[experimental] Si (n-type, with Ru, 300 K): Schottky barrier for electrons = 0.76 eV
[experimental] Si ((111) face, clean cleaved surface, with Pt): Schottky barrier for electrons = 0.71 eV
[experimental] Si0.715Ge0.27C0.015 (film, 1e+18 carriers per cm³, n-type, RTA-formed contact, with Pt(Si0.715Ge0.27C0.015)): Schottky barrier for electrons = 0.67 eV
[experimental] GaN (film, 5e+17 carriers per cm³, n-type, MBE, surface oxidised in O2 at 700 C, with Pt): Schottky barrier for electrons = 0.8 eV
[experimental] SiC (F-43m, film, (100) face, 3C, grown on Si, with Pd): Schottky barrier for electrons = 0.92 eV
[experimental] Si (n-type, approximate typical value, with W): Schottky barrier for electrons = 0.66 eV
[experimental] SiO2 (amorphous, film, SiO2 electron affinity taken as 0.9 eV, with Ag): Schottky barrier for electrons = 4.1 eV
[experimental] InP (n-type Schottky diode, with Al): Schottky barrier for electrons = 0.48 eV
[experimental] SiC (film, (0001) face, 6H, Si face, CVD epitaxial layer, as grown, with Au): Schottky barrier for electrons = 2 eV
[experimental] GaAs ((110) face, n-type, cleaved surface, Ag up to 20 monolayers, with Ag): Schottky barrier for electrons = 0.89 eV
[experimental] Al0.29Ga0.71N (film, AlGaN/GaN heterostructure, annealed 170 min at 400 C in N2, with Ni): Schottky barrier for electrons = 0.82 eV
[experimental] ZnSe (with Au, 300 K): Schottky barrier for electrons = 1.4 eV